VB2 (298.15 K) | measured | heat capacity 47 J/(mol K)